Reported measurements

Researchers measured SO3 (beta) and found that its melting point is 32.5 °C.
When Hf (β bcc) is measured, the melting point is 2231 °C.
Researchers measured K2Ti4O9 and found that its melting point is 1114 °C.
Researchers measured ZrCl4 (monoclinic) and found that its melting point is 437 °C.
When SiO2 (Fd-3m, β-cristobalite) is measured, the melting point is 1705 °C.
Researchers measured Se (gray, hexagonal) and found that its melting point is 220.5 °C.
When PuO2 is measured, the melting point is 2650 °C.
Researchers measured GaSb and found that its melting point is 710 °C.
Researchers measured HfN (fcc) and found that its melting point is 3305 °C.
When Hf is measured, the melting point is 2224 °C.
Researchers measured Y4Al2O9 and found that its melting point is 2020 °C.
Researchers measured SiO2 (high cristobalite (cubic)) and found that its melting point is 1713 °C.
Researchers measured Yb2O3 (cubic) and found that its melting point is 2333 °C.
Researchers measured Cu (annealed) and found that its melting point is 1083 °C.
When TiC is measured, the melting point is 3100 °C.
When CdIn6Se10 (incongruent (peritectic)) is measured, the melting point is 850 °C.